compound, source, refractive index
GaAs (at 1064 nm), lab-measured, 3.43
"KBr (film, visible)", lab-measured, 1.59
"NaClO4 (at 589 nm, orthorhombic)", lab-measured, 1.4617
"CdSe (at 3000 nm, hexagonal)", lab-measured, 2.5
"Na8K3Fe(SO4)6(OH)2(H2O)10 (R-3, at 589 nm, ungemachite, along c)", lab-measured, 1.449
"LiAlSi2O6 (at 589 nm, spodumene, least principal value)", lab-measured, 1.651
"Cs2SeO4 (at 434 nm, greatest principal value)", lab-measured, 1.6152
"LiNbO3 (at 600 nm, rhombohedral, along c, 298 K)", lab-measured, 2.208
"SiO2 (P41212, at 589 nm, low-cristobalite, synthetic, mean index, white light, 298 K)", lab-measured, 1.484
"NH4H2PO4 (at 550 nm, wavelength approximate, in the basal plane)", lab-measured, 1.52
NaAl(SO4)2(H2O)12 (at 589 nm), lab-measured, 1.439
"SiO2 (at 532 nm, quartz)", lab-measured, 1.55
"CaMgSi2O6 (at 589 nm, diopside, single value)", lab-measured, 1.68
"NH4CoPO4(H2O)6 (at 589 nm, greatest principal value)", lab-measured, 1.535
"AgBr (at 500 nm, face centered cubic)", lab-measured, 2.31
"CaCuVO4(OH) (P212121, at 589 nm, calciovolborthite, middle principal value)", lab-measured, 2.05
"Si3N4 (amorphous, film)", lab-measured, 1.9
"Mg7(SiO4)3(OH)2 (Pnma, at 589 nm, humite, synthetic OH end member, greatest principal value)", lab-measured, 1.661
"CaMnSiO4 (at 589 nm, glaucochroite, middle principal value)", lab-measured, 1.723
"NaKMnSi4O10 (P-1, manaksite, white light, middle principal value)", lab-measured, 1.551
"FeO(OH) (at 589 nm, goethite, middle principal value)", lab-measured, 2.401
"PbSO4 (at 589 nm, anglesite)", lab-measured, 1.9
"Sr(OH)2(H2O)8 (at 589 nm, tetragonal, anisotropic crystal)", lab-measured, 1.499
Gd2SiO5 (Ce-doped), lab-measured, 1.89
"Ca3Si(OH)6(SO4)(CO3)(H2O)12 (at 589 nm, thaumasite, in the basal plane, 298 K)", lab-measured, 1.507
NaCl (at 20000 nm), lab-measured, 1.38
GaSb (near the band gap wavelength), lab-measured, 3.82
"Si (film, at 3000 nm)", lab-measured, 3.45
"SiO2 (amorphous, at 366.3 nm, fused silica, relative to air)", lab-measured, 1.4744
"KGd(SO4)2(H2O) (P21/c, at 591 nm, middle principal value, 298 K)", lab-measured, 1.576
"C (amorphous, film, at 632 nm, diamond-like carbon, Nd:YAG laser-sputtered from graphite, 25% sp2)", lab-measured, 2.35
"Cu(FeO)AsO4(H2O)1.5 (at 589 nm, chenevixite, approximate mean index, natural mineral)", lab-measured, 1.88